compound & method & formation enthalpy [kJ/mol] \\
\hline
CaAl2(OH)8(H2O)6 (298 K) & experiment & -5288.2 \\
CsH (298 K) & experiment & -54 \\
MoS2 (molybdenite, 298.15 K) & experiment & -253.1 \\
CsH & experiment & -49.3 \\
CdBr2(NH3) & experiment & -440 \\
ZnSO4 (Pnma, zinkosite, 298.15 K) & experiment & -985.3 \\
BeCl2 (standard enthalpy, from Born-Haber cycle data) & experiment & -512 \\
BeCl2 (beta) & experiment & -496.22 \\
Co3(AsO4)2 (298.15 K) & experiment & -1864.3 \\
Na3AlF6 (II) & experiment & -3309.5 \\
Zn(OH)2 (298 K) & experiment & -643.25 \\
CrN (298 K) & experiment & -124.7 \\
Ca2Al2SiO7 (gehlenite, 298 K) & experiment & -3983.9 \\
KAlSi3O8 (microcline, 298.15 K) & experiment & -3967.7 \\
Ca2FeAl2Si3O12(OH) (epidote, 298 K) & experiment & -6460 \\
PbO (P4/nmm, litharge, 298 K) & experiment & -219 \\
CrCl3 (monoclinic, 298 K) & experiment & -570.3 \\
S4N4 & experiment & 498 \\
LiH (Fm-3m, rock-salt, 298 K) & experiment & -90.5 \\
As2S5 (amorphous, 298.15 K) & experiment & -146 \\
ZnSe (α, 298.15 K) & experiment & -175.4 \\
CrF3 (R-3c, 298 K) & experiment & -1173 \\
AlO(OH) (boehmite, 298 K) & experiment & -994 \\
CaSe (powder, 298.15 K) & experiment & -383.1 \\
Pb2SnSb2S6 (orthorhombic, 298 K) & experiment & -600.5 \\
BaSn3 (from Ba and grey Sn) & experiment & -189 \\
Mn3Si (298 K) & experiment & -103 \\
AlO(OH) (α, orthorhombic, 298.15 K) & experiment & -1000 \\
SrF2 (cubic) & experiment & -1233 \\
Ag2S (high-temperature cubic form) & experiment & -29.4 \\
OsO4 (298 K) & experiment & -391 \\
CaCO3 (R-3c, calcite, assessed from phase-equilibrium data, 298 K) & experiment & -1206 \\